Table 5. Forbidden gap of some solids
Material	$E_g$ (eV)
Pb0.8Sn0.2Te	0.2
Tl₂Sn₂S₅	1.17